Reported measurements

CuCl2 by measurement -> density 3.44 g/cm³
AgInSe2 (I-42d, chalcopyrite, 298 K) by measurement -> density 5.82 g/cm³
NiSb2 (Pnnm, nisbite, calculated from X-ray cell) by measurement -> density 8 g/cm³
FeS2 (Pa-3, pyrite, mineral specific gravity) by measurement -> density 5.02 g/cm³
La0.6Sm1.4SiO5 (solid solution) by measurement -> density 6.2 g/cm³
Ag3AsS3 (R3c, proustite) by measurement -> density 5.5 g/cm³
Ti (1273 K) by measurement -> density 4.3 g/cm³
GaCl2 (orthorhombic, 298 K) by measurement -> density 2.74 g/cm³
ZrN (cubic, theoretical density) by measurement -> density 7.35 g/cm³
AlN (theoretical density) by measurement -> density 3.2 g/cm³
Mg1.82Fe0.18SiO4 (Pnma, olivine, 298 K) by measurement -> density 3.325 g/cm³
Ca3Cr2Si3O12 (Ia-3d, uvarovite, garnet, 298 K) by measurement -> density 3.85 g/cm³
Ag0.970Pd0.030 by measurement -> density 10.53 g/cm³
Ag (bulk, 293 K) by measurement -> density 10.45 g/cm³
Ta2N (300 K) by measurement -> density 15.42 g/cm³
CaMgSi2O6 (C2/c, diopside, specific gravity, natural mineral) by measurement -> density 3.29 g/cm³